Laboratory data

As measured, Na7Ca(Al6Si6O24)(S5)Cl (bystrite) is found to have a unit cell of c = 10.697 Å. MgSeO4(H2O)6 was studied experimentally, and its unit cell equals b = 7.38 Å. As measured, Cu1.79S (digenite, deformed fluorite, Cu-rich side, 298 K) is found to have a unit cell of a = 5.569 Å. Nd2Co7B3 (P6/mmm, 298 K) was studied experimentally, and its unit cell equals a = 5.134 Å. As measured, NaI is found to have a unit cell of a = 6.473 Å. YBa2Cu3O6 (tetragonal, after catalytic use at low oxygen pressure, oxygen content estimated from cell) was studied experimentally, and its unit cell equals a = 3.857 Å. GeTe (β, cubic, 733 K) was studied experimentally, and its unit cell equals a = 6.01 Å. HfB2 (hexagonal) was studied experimentally, and its unit cell equals a = 3.14 Å, c = 3.47 Å. As measured, Ba2Mn2Bi2O (P63/mmc) is found to have a unit cell of a = 4.803 Å, c = 20.097 Å. OsAsS (arsenopyrite type, 298 K) was studied experimentally, and its unit cell equals b = 5.925 Å. La2CuO4 (orthorhombic, 298 K) was studied experimentally, and its unit cell equals a = 5.363 Å, b = 5.409 Å, c = 13.17 Å. As measured, CaAl2Si4O12(H2O)3.5 (leonhardite, monoclinic, C-centred cell) is found to have a unit cell of a = 14.75 Å, b = 13.1 Å, c = 7.55 Å. As measured, Ga3Sm5 (I4/mcm, Cr5B3 type) is found to have a unit cell of a = 7.779 Å, c = 14.28 Å. Cs2Sn2S6 (triclinic) was studied experimentally, and its unit cell equals a = 7.289 Å, b = 7.597 Å, c = 6.796 Å. I (orthorhombic, Bmab axis setting, 299 K) was studied experimentally, and its unit cell equals a = 7.27 Å, b = 9.793 Å, c = 4.79 Å. Cu1.8S (Fm-3m, high digenite, 673 K) was studied experimentally, and its unit cell equals a = 5.593 Å. YMn2Si2 (I4/mmm, powder, ThCr2Si2 type, 293 K) was studied experimentally, and its unit cell equals a = 3.943 Å, c = 10.51 Å. As measured, SmCo4B4 (P42/n, 298 K) is found to have a unit cell of a = 7.037 Å, c = 3.824 Å. As measured, Cu2ZnSnS4 (tetragonal) is found to have a unit cell of a = 5.427 Å. CdCe2Se4 (I-43d, Th3P4 type) was studied experimentally, and its unit cell equals a = 8.93 Å. (K0.62Na0.38)2(UO2)2(Si5O13)(H2O)3 (weeksite) was studied experimentally, and its unit cell equals a = 7.092 Å, b = 17.888 Å, c = 7.113 Å. As measured, SrTb2O4 (CaFe2O4 type) is found to have a unit cell of a = 10.1 Å, b = 11.98 Å, c = 3.45 Å. As measured, BaNiO3 (powder, hexagonal) is found to have a unit cell of c = 4.832 Å. LaNi4Mn (P6/mmm, CaCu5 type) was studied experimentally, and its unit cell equals a = 5.089 Å, c = 4.082 Å. BiF3 (orthorhombic) was studied experimentally, and its unit cell equals a = 6.563 Å, b = 7.021 Å, c = 4.845 Å. As measured, H3AsO4(H2O)0.5 is found to have a unit cell of a = 8.229 Å, b = 13.24 Å, c = 7.651 Å. As measured, Tb2GeO5 (monoclinic, unique axis c setting) is found to have a unit cell of a = 14.99 Å, b = 10.66 Å, c = 6.9 Å. As measured, CoFeVO4 (Fd-3m, spinel) is found to have a unit cell of a = 8.389 Å. As measured, Gd2Ni7 (P63/mmc, Ce2Ni7 type) is found to have a unit cell of a = 4.962 Å, c = 24.23 Å. As measured, CuFe6(PO4)4(OH)8(H2O)4 (chalcosiderite) is found to have a unit cell of a = 7.885 Å, b = 10.199 Å, c = 7.672 Å. Eu3S4 (I-43d, Th3P4 type) was studied experimentally, and its unit cell equals a = 8.537 Å. Ba(Sc0.67U0.33)O3 ((NH4)3FeF6 type) was studied experimentally, and its unit cell equals a = 8.49 Å.